{"formula": "Th (Fm-3m, fcc, 298 K)", "source": "experimental", "standard entropy [J/(mol K)]": 53.4}
{"formula": "InAs (F-43m, zincblende, 298 K)", "source": "experimental", "standard entropy [J/(mol K)]": 75.8}
{"formula": "Cu2S (298 K)", "source": "experimental", "standard entropy [J/(mol K)]": 120.9}
{"formula": "Fe4N (298 K)", "source": "experimental", "standard entropy [J/(mol K)]": 155.3}
{"formula": "AgOCN", "source": "experimental", "standard entropy [J/(mol K)]": 121.34}
{"formula": "Al (298 K)", "source": "experimental", "standard entropy [J/(mol K)]": 28.28}
{"formula": "Rh (298 K)", "source": "experimental", "standard entropy [J/(mol K)]": 32}
{"formula": "Mn4Si7 (298 K)", "source": "experimental", "standard entropy [J/(mol K)]": 228.1}
{"formula": "Na2UO4 (rhomb, 298 K)", "source": "experimental", "standard entropy [J/(mol K)]": 166.1}
{"formula": "Na2B4O7 (298.15 K)", "source": "experimental", "standard entropy [J/(mol K)]": 189.49}
{"formula": "Y2O3 (Sc2O3 type, 298 K)", "source": "experimental", "standard entropy [J/(mol K)]": 99.2}
{"formula": "LaF3 (hexagonal, 298.15 K)", "source": "experimental", "standard entropy [J/(mol K)]": 106.98}
{"formula": "Fe (Im-3m, α, 298.15 K)", "source": "experimental", "standard entropy [J/(mol K)]": 27.32}
{"formula": "NaHSO4 (298 K)", "source": "experimental", "standard entropy [J/(mol K)]": 113}
{"formula": "MgI2 (trigonal)", "source": "experimental", "standard entropy [J/(mol K)]": 134}
{"formula": "(NH4)2SO4 (298 K)", "source": "experimental", "standard entropy [J/(mol K)]": 220.3}